{"formula": "NbI4", "source": "measured", "melting point [°C]": 503}
{"formula": "CsCl", "source": "measured", "melting point [°C]": 642}
{"formula": "Pb (99.93% Pb, 0.08% Cu)", "source": "measured", "melting point [°C]": 327}
{"formula": "MoSi2 (P6222, hexagonal C40)", "source": "measured", "melting point [°C]": 2020}
{"formula": "UO2 (Fm-3m, fluorite)", "source": "measured", "melting point [°C]": 2880}
{"formula": "CaZrO3", "source": "measured", "melting point [°C]": 2350}
{"formula": "Pt0.892Rh0.108 (Pt-6 wt% Rh alloy)", "source": "measured", "melting point [°C]": 1830}
{"formula": "Be", "source": "measured", "melting point [°C]": 1280}
{"formula": "Te", "source": "measured", "melting point [°C]": 452}
{"formula": "YCl3(H2O)6", "source": "measured", "melting point [°C]": 160}
{"formula": "Mn3P2 (incongruent (peritectic))", "source": "measured", "melting point [°C]": 1090}
{"formula": "LiAlO2", "source": "measured", "melting point [°C]": 1750}
{"formula": "W2C (hexagonal)", "source": "measured", "melting point [°C]": 2860}
{"formula": "PbSnS3 (orthorhombic, reported as congruent)", "source": "measured", "melting point [°C]": 730}
{"formula": "Pb4SeBr6 (incongruent (peritectic))", "source": "measured", "melting point [°C]": 383}
{"formula": "YbCl2", "source": "measured", "melting point [°C]": 702}